{"formula": "LiNbO3 (at 632.8 nm, r13, unclamped, 373 K)", "source": "measured", "Pockels coefficient [pm/V]": 10}
{"formula": "ZnTe (at 690 nm, r41, unclamped)", "source": "measured", "Pockels coefficient [pm/V]": 3.97}
{"formula": "ZnTe (at 633 nm, r41, clamped)", "source": "measured", "Pockels coefficient [pm/V]": 4.3}
{"formula": "LiNbO3 (at 633 nm, r33, clamped and unclamped equal, absolute value, congruent, 1 mol% ZrO2)", "source": "measured", "Pockels coefficient [pm/V]": 29}
{"formula": "Ba2NaNb5O15 (at 633 nm, orthorhombic, r23, unclamped, 298 K)", "source": "measured", "Pockels coefficient [pm/V]": 13}
{"formula": "LiNbO3 (r22, unclamped, low frequency)", "source": "measured", "Pockels coefficient [pm/V]": 6.7}
{"formula": "ZnO (at 630 nm, hexagonal, 6mm, r33, clamped)", "source": "measured", "Pockels coefficient [pm/V]": 2.6}
{"formula": "CuCl (F-43m, sphalerite, r41, unclamped, approximate, constant over 450-700 nm)", "source": "measured", "Pockels coefficient [pm/V]": -5}
{"formula": "LiNbO3 (at 633 nm, r13, stoichiometric)", "source": "measured", "Pockels coefficient [pm/V]": 10.4}
{"formula": "KH2PO4 (at 546.1 nm, r41, unclamped, 298 K)", "source": "measured", "Pockels coefficient [pm/V]": -8.77}
{"formula": "BaTiO3 (P4mm, tetragonal, effective r33-(no/ne)^3 r13, at 10 kHz, 299 K)", "source": "measured", "Pockels coefficient [pm/V]": 83}
{"formula": "LiNbO3 (at 3390 nm, trigonal 3m, effective rc = r33 - (no/ne)^3 r13, unclamped)", "source": "measured", "Pockels coefficient [pm/V]": 18}
{"formula": "GaPO4 (at 632.8 nm, alpha-quartz type, r11, clamped, IEEE 176-1987 sign, right-handed crystal, 298 K)", "source": "measured", "Pockels coefficient [pm/V]": -0.9}
{"formula": "Ba0.5Sr0.5TiO3 (film, linear coefficient r, field decreasing)", "source": "measured", "Pockels coefficient [pm/V]": 115}
{"formula": "KH2PO4 (r63)", "source": "measured", "Pockels coefficient [pm/V]": 10.7}
{"formula": "Ba2NaNb5O15 (at 633 nm, orthorhombic mm2, r13, clamped (high frequency))", "source": "measured", "Pockels coefficient [pm/V]": 7}